Experimental results

Pb2Bi2S5 (cosalite) by measurement -> unit cell c = 4.057 Å
AuI (P42/ncm, AuI type, tetragonal) by measurement -> unit cell c = 13.73 Å
Sn24P19.3Br2.35I5.65 (Pm-3n, type-I clathrate) by measurement -> unit cell a = 10.92 Å
Mn2SnO4 (high-pressure orthorhombic, δ-Mn2GeO4 type) by measurement -> unit cell a = 5.346 Å, b = 9.655 Å, c = 3.124 Å
Ac (Fm-3m, fcc, 298 K) by measurement -> unit cell a = 5.31 Å
KCa4(Si8O20)F(H2O)8 (P4/mnc, apophyllite) by measurement -> unit cell a = 8.965 Å, c = 15.768 Å
GeSe (orthorhombic, Pbnm setting) by measurement -> unit cell b = 10.82 Å, c = 3.85 Å
Pb3Ge(OH)6(SO4)2(H2O)3 (P-62c, fleischerite) by measurement -> unit cell a = 8.867 Å, c = 10.875 Å